Experimental results

## BaAl2Si2O8 (monoclinic celsian)
Experimental results
density: 3.4 g/cm³

## Cu2ZnGeS4 (Pmn21, wurtz-stannite, 300 K)
Experimental results
density: 4.3 g/cm³

## Te (hexagonal, 293 K)
Experimental results
density: 6.2 g/cm³

## Pu (α, monoclinic)
Experimental results
density: 20 g/cm³

## Al2(PO4)(SO4)(OH)(H2O)9 (sanjuanite)
Experimental results
density: 2 g/cm³

## Na8(Al6Si6O24)Cl2 (sodalite, specific gravity of mineral)
Experimental results
density: 2.2 g/cm³

## Na2Cu(SO4)2(H2O)2 (P21/c, kröhnkite)
Experimental results
density: 2.9 g/cm³

## Ca3Si6O15(H2O)7 (P1, nekoite, calculated from X-ray cell)
Experimental results
density: 2.2 g/cm³